{"formula": "Ba2GeO4 (orthorhombic)", "source": "measured", "density [g/cm³]": 5.71}
{"formula": "Mg (polycrystal, extruded powder compact, 0.08% porosity)", "source": "measured", "density [g/cm³]": 1.7387}
{"formula": "Co(NO3)2(H2O)6 (given as relative density, 298 K)", "source": "measured", "density [g/cm³]": 1.87}
{"formula": "Al2O3 (corundum, 298 K)", "source": "measured", "density [g/cm³]": 3.982}
{"formula": "TaFeTe4 (C2/m, α, 85 K)", "source": "measured", "density [g/cm³]": 8.427}
{"formula": "TiN", "source": "measured", "density [g/cm³]": 5.29}
{"formula": "PbF2 (cubic, 300 K)", "source": "measured", "density [g/cm³]": 7.79}
{"formula": "Ca3(PO4)2 (298 K)", "source": "measured", "density [g/cm³]": 3.07}
{"formula": "Ag0.809In0.1425Cd0.0485", "source": "measured", "density [g/cm³]": 10.17}
{"formula": "Fe2La2S5 (orthorhombic, X-ray density)", "source": "measured", "density [g/cm³]": 4.84}
{"formula": "Ba(Tl0.5Ta0.5)O3 (perovskite-type)", "source": "measured", "density [g/cm³]": 8.409}
{"formula": "Si3N4 (ceramic, hot pressed)", "source": "measured", "density [g/cm³]": 3.18}
{"formula": "NaAlSi3O8 (albite, from specific gravity; up to 10% anorthite)", "source": "measured", "density [g/cm³]": 2.62}
{"formula": "Cu3TmTe3 (P-3, trigonal)", "source": "measured", "density [g/cm³]": 7.43}
{"formula": "H2O (R-3, ice II, 110 K)", "source": "measured", "density [g/cm³]": 1.18}
{"formula": "Re2O7", "source": "measured", "density [g/cm³]": 6.14}
{"formula": "Fe (298 K)", "source": "measured", "density [g/cm³]": 7.87}
{"formula": "Cu3AsS4 (enargite, specific gravity of mineral)", "source": "measured", "density [g/cm³]": 4.4}
{"formula": "CdNd2S4 (I-43d, Th3P4 type)", "source": "measured", "density [g/cm³]": 5.4}
{"formula": "Fe3Si (Fm-3m, D0_3)", "source": "measured", "density [g/cm³]": 7.25}
{"formula": "TiO2 (P42/mnm, rutile)", "source": "measured", "density [g/cm³]": 4.22}
{"formula": "Re2P (Pnma, powder, C23 type, X-ray density)", "source": "measured", "density [g/cm³]": 16.4}
{"formula": "Cu9Fe9S16 (mooihoekite, tetragonal)", "source": "measured", "density [g/cm³]": 4.36}
{"formula": "LiGaSiS4 (monoclinic, calculated from X-ray cell)", "source": "measured", "density [g/cm³]": 2.565}
{"formula": "TaB2 (hexagonal)", "source": "measured", "density [g/cm³]": 12.5}
{"formula": "CaCO3 (calcite, specific gravity)", "source": "measured", "density [g/cm³]": 2.7}
{"formula": "PbBiSe2 (tetragonal, calculated from X-ray cell)", "source": "measured", "density [g/cm³]": 8.9}
{"formula": "MgSiO3 (perovskite)", "source": "measured", "density [g/cm³]": 4.1}
{"formula": "SiC (ceramic, substrate ceramic)", "source": "measured", "density [g/cm³]": 3.2}
{"formula": "CdS (P63mc, wurtzite, X-ray density)", "source": "measured", "density [g/cm³]": 4.801}
{"formula": "Pb3O4 (298 K)", "source": "measured", "density [g/cm³]": 9.1}
{"formula": "KAgCO3", "source": "measured", "density [g/cm³]": 3.769}